Laboratory data

When Na3Sb (P63/mmc, hexagonal, calculated density) is measured, the density is 2.67 g/cm³.